| compound | Young's modulus [GPa], lab-measured |
|---|---|
| PbMg0.2267Nb0.4533Ti0.32O3 (Y1, perpendicular to poling axis) | 25 |
| Mg (99+% purity, 293 K) | 44 |
| NaCl | 41 |
| Ti0.9064Cr0.0936 (Im-3m, polycrystal, β (bcc), VRH average of measured single-crystal constants, brine quenched, 298 K) | 84 |
| TiO2 (film, deposited at 1e-4 mbar O2) | 191 |
| BeO | 340 |
| Au | 73 |
| PbS (Fm-3m, galena) | 72 |
| Ni (fcc, derived from single-crystal elastic constants, along [100]) | 137 |
| Mg | 46 |
| C (Fd-3m, diamond, approximate value) | 1000 |
| Co (polycrystal, 99.6% purity, 173 K) | 214 |
| SiO2 (amorphous, vitreous silica, 273 K) | 72 |
| Fe (whisker) | 203 |
| Al (473 K) | 63 |
| Si3N4 (ceramic, hot-pressed, 1473 K) | 274 |